Laboratory data

According to lab measurements, NaMg2Al(Al2Si2O10)(OH)2 (preiswerkite-1Md) has a unit cell of a = 5.227 Å, b = 9.049 Å, c = 9.804 Å.